Measured properties

Na2CrO4 (given as specific gravity) | experimental | density 2.7 g/cm³
AlCl3 (from specific gravity, 293 K) | experimental | density 2.4 g/cm³
PrP | experimental | density 5.7 g/cm³
Mn3Al2(SiO4)3 (spessartite garnet, natural gem material) | experimental | density 4.2 g/cm³
GaN (P63mc, wurtzite) | experimental | density 6.1 g/cm³
Ba2Zn2Fe12O22 (R-3m, Y-type hexaferrite) | experimental | density 5.5 g/cm³
HgS (F-43m, sphalerite) | experimental | density 7.7 g/cm³
Al2Si4O10(OH)2 (pyrophyllite, mineral specific gravity) | experimental | density 2.9 g/cm³
Pr6O11 | experimental | density 6.9 g/cm³
Ag (bulk) | experimental | density 10 g/cm³
CaMnSiO4 (glaucochroite) | experimental | density 3.4 g/cm³
Mo5Si3 (P63/mcm, hexagonal, stabilized by carbon) | experimental | density 8.2 g/cm³
Na2SO4(H2O)10 (288 to 298 K) | experimental | density 1.5 g/cm³
SiO2 (quartz, specific gravity, natural gem quartz) | experimental | density 2.6 g/cm³
SrAlF4(OH)(H2O) (C2/c, acuminite, calculated from X-ray cell) | experimental | density 3.3 g/cm³
KEuSiS4 (monoclinic, calculated from X-ray cell, 170 K) | experimental | density 3.3 g/cm³